Reported measurements

MnSO4 (298 K) | experimental | formation enthalpy -254.18 kcal/mol
Ce2O3 (298 K) | experimental | formation enthalpy -430.9 kcal/mol